Measured properties

CaCO3 (R-3c, calcite, thermodynamic, with Hill average bulk modulus, 298 K) | measured | Grüneisen parameter 0.567